Laboratory data

[measured] P4O6: melting point = 23.7 °C
[measured] WC (hexagonal, approximate): melting point = 2870 °C
[measured] UO2: melting point = 2783 °C
[measured] LiOH (P4/nmm): melting point = 461.8 °C